- Ag2Se (α, read from a figure, 298.15 K): heat capacity (lab-measured) 83.68 J/(mol K)
- MgO (291 K): heat capacity (lab-measured) 38.8 J/(mol K)
- Bi (rhombohedral, 273 to 373 K): heat capacity (lab-measured) 25.4 J/(mol K)
- Ti (solid): heat capacity (lab-measured) 25.3 J/(mol K)
- Re (P63/mmc, hcp, 298.15 K): heat capacity (lab-measured) 25.31 J/(mol K)
- Ni (mean over the range, 273 to 373 K): heat capacity (lab-measured) 27 J/(mol K)
- KF (298.15 K): heat capacity (lab-measured) 48.98 J/(mol K)
- CaAl2Si2O8 (P-1, anorthite, 298 K): heat capacity (lab-measured) 211.1 J/(mol K)
- Cr2O3 (near heat-capacity peak at about 300 K; fired from ammonium chromate at 1000 C, 298 K): heat capacity (lab-measured) 133.9 J/(mol K)
- PuF3 (298.15 K): heat capacity (lab-measured) 92.64 J/(mol K)
- Fe2O3 (hematite, 298 K): heat capacity (lab-measured) 103.85 J/(mol K)
- Ti (polycrystal, alpha, commercially pure, 298 K): heat capacity (lab-measured) 24.7 J/(mol K)